Reported measurements

K2Ca(SO4)2(H2O) (monoclinic) was studied experimentally, and its formation enthalpy equals -3177 kJ/mol.
SiO2 (α-tridymite) was studied experimentally, and its formation enthalpy equals -909 kJ/mol.
CdS (α, 298 K) was studied experimentally, and its formation enthalpy equals -162 kJ/mol.
SnSe was studied experimentally, and its formation enthalpy equals -88.7 kJ/mol.
As measured, (NH4)4CdCl6 (R-3m, 298 K) is found to have a formation enthalpy of -1655 kJ/mol.
Na2HPO4(H2O)12 (298.15 K) was studied experimentally, and its formation enthalpy equals -5297.8 kJ/mol.
As measured, UO3 (298.15 K) is found to have a formation enthalpy of -1223 kJ/mol.
ScH2 was studied experimentally, and its formation enthalpy equals -208 kJ/mol.